| formula | band gap [eV], lab-measured |
|---|---|
| LiNbO3 (approximate value) | 4.0 |
| ZnSe (cubic, bulk) | 2.68 |
| GaSb (F-43m, zincblende) | 0.81 |
| CuInS2 (approximate) | 1.5 |
| CdSe (bulk material) | 1.74 |
| GaSb (F-43m, zinc-blende, direct) | 0.68 |
| GaAs (cesiated surface) | 1.4 |
| Ga0.5In0.5P (film, nearly disordered, slight CuPt-B ordering, grown on (-115) GaAs, photoluminescence, 298 K) | 1.9 |
| MnO | 4.0 |
| Gd2Cl3 (electrical measurements) | 0.85 |
| Cs4C60 | 0.6 |
| GaAs (F-43m, zincblende, low-temperature data where available) | 1.52 |